Measured properties

Experiments find that ScF3 (298.15 K) has a heat capacity of 83.7 J/(mol K).
Experiment gives SiC (typical value) a heat capacity of 27 J/(mol K).
Experiments find that KCN (298 K) has a heat capacity of 67 J/(mol K).
Experiments find that NbC0.83 (Fm-3m, B1, disordered carbon vacancies, 300 K) has a heat capacity of 33.89 J/(mol K).
Experiment gives Mn a heat capacity of 27.4 J/(mol K).
Experiments find that FeS2 (mean over 0-100 C, 273 to 373 K) has a heat capacity of 64.2 J/(mol K).
Experiment gives P (yellow phosphorus, 298 K) a heat capacity of 23.84 J/(mol K).
Experiments find that Mg (P63/mmc, hcp, 293 K) has a heat capacity of 25.5 J/(mol K).
Experiments find that Mo (bcc) has a heat capacity of 23.3 J/(mol K).
Experiment gives FeS (α, iron-rich pyrrhotite) a heat capacity of 50.5 J/(mol K).
Experiments find that Ga (298 K) has a heat capacity of 26.1 J/(mol K).
Experiment gives Al (source labels it constant volume, 298 K) a heat capacity of 24.3 J/(mol K).